Pd (polycrystal, cast, 291 K) | measured | Poisson's ratio 0.393
Ho (P63/mmc, hcp) | measured | Poisson's ratio 0.26
Fe (Im-3m, alpha, bcc) | measured | Poisson's ratio 0.28
KBr | measured | Poisson's ratio 0.3
Ta (polycrystal, 298 K) | measured | Poisson's ratio 0.3
Cu12Sb4S13 (tetrahedrite) | measured | Poisson's ratio 0.34
Cu (120 K) | measured | Poisson's ratio 0.339
YbAl3 (polycrystal, pulsed electric current sintered) | measured | Poisson's ratio 0.182
CsI (polycrystal, cubic, polycrystal average from single-crystal data, 293 K) | measured | Poisson's ratio 0.27
Al (from Voigt-averaged single-crystal constants) | measured | Poisson's ratio 0.347
Si | measured | Poisson's ratio 0.21
Ti (P63/mmc, α (hcp)) | measured | Poisson's ratio 0.345